AgNMn3 (for Mn) by measurement -> ordered moment 3.1 μB
U2N2S (P-3m1, for U, 4.2 K) by measurement -> ordered moment 1.3 μB
SrLaMnO4 (K2NiF4 type, for Mn) by measurement -> ordered moment 3.3 μB
Fe2O3 (R-3c, hematite, bulk, for Fe) by measurement -> ordered moment 4.9 μB
Mn2As (powder, Mn(I) site, for Mn, 298 K) by measurement -> ordered moment 3.7 μB
YCoFe3B (2c site, for Fe, 300 K) by measurement -> ordered moment 2.1 μB
Ni2MnGa (tetragonal martensite, extrapolated to 0 K, for Ni) by measurement -> ordered moment 0.36 μB
Er0.9Dy0.1 (c-axis component of cone, average per rare-earth atom, along c, 4.2 K) by measurement -> ordered moment 7.6 μB